| composition | reflectance [%], experimental |
|---|---|
| Ag (at 546 nm, native silver, natural mineral with about 0.87% Sb, polished section in air) | 93 |
| PdBiTe (P213, at 400 nm, michenerite) | 55 |
| Ag (at 550 nm, polished, fresh surface) | 98 |
| Ag (film, at 617 nm) | 99 |
| CuAsS (Pna21, at 580 nm, lautite, R2, higher polarised reflectance) | 31 |
| FeAsS (at 600 nm, arsenopyrite, minimum) | 51 |
| IrAs2 (P21/c, at 589 nm, iridarsenite, R2, natural grain with minor Ru) | 47 |
| Au (film, at 220 nm, fresh vacuum-deposited surface) | 28 |
| Co3S4 (Fd-3m, at 370 nm, linnaeite, mean value, unpolarised, in air) | 40 |
| SiO2 (quartz, ore microscopy, visible light) | 4.5 |
| Co3S4 (Fd-3m, at 640 nm, linnaeite) | 46 |
| FeS (at 450 nm, mackinawite, maximum of bireflectance, natural mineral) | 37 |
| Fe7S8 (at 589 nm, pyrrhotite, monoclinic, R_o, lower principal reflectance) | 37 |
| Cr (at 500 nm, bcc) | 70 |
| TiO2 (P42/mnm, rutile, visible light, wavelength not stated; natural mineral, in the basal plane) | 20 |
| CoAsS (Pca21, at 580 nm, cobaltite) | 52 |